Values from experiment

composition & method & unit cell \\
\hline
Ni2PSn (powder, T5, Ni2PSn type) & experiment & b = 3.59 Å \\
KAlSi3O8 (microcline) & experiment & a = 8.58 Å, b = 12.96 Å, c = 7.21 Å \\
Cu3Au (Pm-3m, L1_2, 298 K) & experiment & a = 3.75 Å \\
Sm6MnGe2S14 (P63) & experiment & a = 10.03 Å, c = 5.75 Å \\
Mn2NiGa (F-43m, cubic parent phase, Hg2CuTi type) & experiment & a = 5.91 Å \\
Ca3Cu2O4Cl2 (I4/mmm, powder) & experiment & c = 21.36 Å \\
IrV (α) & experiment & a = 5.79 Å, b = 6.76 Å \\
FeP (powder, orthorhombic cell) & experiment & a = 5.19 Å, b = 3.1 Å, c = 5.79 Å \\
Cu2MnIn (Fm-3m, Cu2MnAl type) & experiment & a = 6.19 Å \\
NbC (Fm-3m, B1) & experiment & a = 4.47 Å \\
LiCr0.10Mn0.90O2 (powder, monoclinic) & experiment & a = 5.41 Å, b = 2.81 Å, c = 5.38 Å \\
SrCe(CO3)2(OH)(H2O) (ancylite) & experiment & a = 5.06 Å, b = 8.59 Å, c = 7.3 Å \\